Reported measurements

[experimental] PbCl2 (293 to 423 K): volume thermal expansion coefficient = 93 10⁻⁶/K
[experimental] C (graphite, 298 K): volume thermal expansion coefficient = 25 10⁻⁶/K
[experimental] K (solid at melting point): volume thermal expansion coefficient = 250 10⁻⁶/K
[experimental] AlPO4 (F-43m, powder, high-cristobalite, above the low-high cristobalite transition): volume thermal expansion coefficient = 5.75 10⁻⁶/K